Task: give the experimental result for Ga0.27In0.73P0.40As0.60 (F-43m, zincblende, LO1 mode of alloy).
Answer: zone-centre LO phonon 41 meV

Q: What zone-centre LO phonon has been measured for InSb (4 K)?
A: 24 meV.

Q: What zone-centre LO phonon has been measured for InP (F-43m, zincblende, 300 K)?
A: 42 meV.

Task: give the experimental result for AlN (P63mc, wurtzite, A1 (Γ1)).
Answer: zone-centre LO phonon 113 meV